Values from experiment

## Th (cubic, 298 K)
Measured results
Poisson's ratio: 0.2983

## SiC (ceramic, sintered, 298 K)
Measured results
Poisson's ratio: 0.14

## GaN
Measured results
Poisson's ratio: 0.31

## YBa2Cu3O7 (film)
Measured results
Poisson's ratio: 0.245

## Si (Fd-3m, diamond cubic, (100) orientation, 300 K)
Measured results
Poisson's ratio: 0.28

## Mg
Measured results
Poisson's ratio: 0.291

## Ca0.75Fe4Sb12 (Im-3, polycrystal, filled skutterudite, 99% dense, hand milled and hot pressed, 298 K)
Measured results
Poisson's ratio: 0.25

## Se (trigonal, isotropic value calculated from elastic data)
Measured results
Poisson's ratio: 0.27

## SiO2 (quartz, isotropic polycrystalline average)
Measured results
Poisson's ratio: 0.06

## Pb (polycrystal, commercial purity, 298 K)
Measured results
Poisson's ratio: 0.44

## Sb
Measured results
Poisson's ratio: 0.251

## LaPO4 (monazite)
Measured results
Poisson's ratio: 0.28